Some typical values of the band gap are 0 eV for Re₃Si₅Y₂, 0 eV for LuRh₂, 0 eV for URhGa, 0 eV for Rh₅Y, 0 eV for RhSc and 0 eV for LaRhSb.